Laboratory data

## AuLu
Measured results
superconducting temperature: 0.35 K

## HoMo6S8 (Chevrel phase, upper transition; reentrant, superconductivity lost below 0.65 K)
Measured results
superconducting temperature: 2 K

## Tl0.5Pb0.5CaSr2Cu2O7 (P4/mmm, approximate maximum value)
Measured results
superconducting temperature: 90 K

## YBa2Cu3O6.95
Measured results
superconducting temperature: 93 K

## Pd1.75Te2 (P-3m1, C6, unannealed)
Measured results
superconducting temperature: 1.93 K

## La1.91Ba0.09CuO4 (La-214, oxygen-deficient by unstated delta)
Measured results
superconducting temperature: 32.5 K

## GeTe (approximate value)
Measured results
superconducting temperature: 0.25 K

## Bi1.74Sr1.88Pb0.38CuO6 (overdoped, p about 0.22)
Measured results
superconducting temperature: 9.4 K

## Bi2Sr2Ca2Cu3O10 (orthorhombic, 2223)
Measured results
superconducting temperature: 110 K

## YBa2Cu3O7 (approximate value)
Measured results
superconducting temperature: 95 K

## Bi (film, thin film; bulk not superconducting at ambient pressure)
Measured results
superconducting temperature: 6 K

## Tl0.7LaSrCuO5 (P4/mmm, TlBa2CuO5 type, zero resistance, nominal composition)
Measured results
superconducting temperature: 37 K

## La1.85Sr0.15CuO4 (ceramic, K2NiF4 type, resistive midpoint, oxygen content not fixed)
Measured results
superconducting temperature: 39.3 K

## Nb(C0.2N0.8)0.95 (Fm-3m, powder, NaCl type)
Measured results
superconducting temperature: 17.5 K

## La3S4 (6.5e+21 carriers per cm³)
Measured results
superconducting temperature: 8.25 K

## Zn (hexagonal)
Measured results
superconducting temperature: 0.851 K

## SiTi0.3V2.7 (Pm-3n, A15)
Measured results
superconducting temperature: 10.9 K

## MgCNi3
Measured results
superconducting temperature: 7.6 K

## Ta
Measured results
superconducting temperature: 4.48 K

## Ir2.5Sc (Fd-3m, C15)
Measured results
superconducting temperature: 2.46 K

## Y0.7Th0.3C1.55
Measured results
superconducting temperature: 17 K

## BaFe2(As0.68P0.32)2 (approximate)
Measured results
superconducting temperature: 30 K

## Y0.7Pr0.3Ba2Cu3O7 (Pmmm, polycrystal, resistive onset, oxygen content 7-δ)
Measured results
superconducting temperature: 63.21 K

## Ti45Nb5V50 (polycrystal, homogenized 1400 C and quenched)
Measured results
superconducting temperature: 7.4 K